Laboratory data

composition & method & superconducting temperature [K] \\
\hline
Li0.9Mo6O17 & experiment & 2 \\
Mo0.7Nb0.3 & experiment & 0.016 \\
Tl2CaBa2Cu2O8 (I4/mmm, approximate maximum value) & experiment & 119 \\
YBa2Cu3O7 (Pmmm, polycrystal, resistive onset, oxygen content 7-δ) & experiment & 92.13 \\
(Tl0.65Hg0.35)2Sr2Ca2Cu3O9.65 (I4/mmm, 2223, nominal composition before annealing; oxygen reduced by 40 min Ar/H2 anneal) & experiment & 116 \\
La (one of two values given) & experiment & 6.1 \\
Y0.2Sm0.2Eu0.2Dy0.2Ho0.2Ba2Cu3O7 (polycrystal, oxygen content 7-δ, nominal composition) & experiment & 93 \\
Tc2Zr (P63/mmc, C14) & experiment & 7.6 \\
Hf8Nb33Ta34Ti11Zr14 (bcc, zero magnetic field, resistive transition) & experiment & 7.3 \\
Tl2Ba2CaCu2O8 & experiment & 107 \\
(Tl0.5Pb0.5)Sr2(Ca0.8Y0.2)Cu2O7 (Tl-1212) & experiment & 107 \\
Bi2Sr2Ca2Cu3O10 (Bi-2223, approximate, nominal composition) & experiment & 110 \\
Bi2Sr2CuO6 & experiment & 9 \\
In (tetragonal) & experiment & 3.41 \\
YBa2Cu3O7 (film, onset, c-axis oriented film on YSZ, oxygen content not determined) & experiment & 94 \\
Li2Mo6S8 (hR15 (Mo6PbS8 type)) & experiment & 4.2 \\
MgB2 (approximate) & experiment & 39 \\
Sr4V2O6Fe2As2 & experiment & 37.2 \\
Bi2Sr2Ca2Cu3O10 (oxygen content not fixed) & experiment & 110 \\
HgBa2CaCu2O6 (P4/mmm, Hg-1212) & experiment & 128 \\
LaRu4As12 (Im-3, filled skutterudite) & experiment & 10.3 \\
Al (Fm-3m, fcc) & experiment & 1.14 \\
Bi1.8Pb0.2Sr2CaCu2O8 (excess oxygen) & experiment & 91.1 \\
NbN (δ', tetragonal) & experiment & 7.2 \\
V3Ge (Pm-3n, A15, layer formed by diffusion reaction in V/Cu-Ge composite conductor) & experiment & 7 \\
TaC (Fm-3m, B1 (NaCl)) & experiment & 10.35 \\
Tl0.5Pb0.5Sr2Ca2Cu3O9 (P4/mmm, tetragonal) & experiment & 122 \\
La1.7Nd0.1Sr0.2CuO4 (onset, oxygen content 4-y) & experiment & 35 \\
YBa2Cu3O7 (onset; nominal O7) & experiment & 96 \\
UPt3 & experiment & 0.5 \\
Ru2Zr (P63/mmc, C14) & experiment & 1.84 \\
La1.85Sr0.15Cu0.99Zn0.01O4 (onset, oxygen content 4-y) & experiment & 32 \\